compound	melting point (lab-measured) [°C]
Na3Th2F11 (congruent)	712